When ZrN (cubic) is measured, the linear thermal expansion coefficient is 5.9 10⁻⁶/K.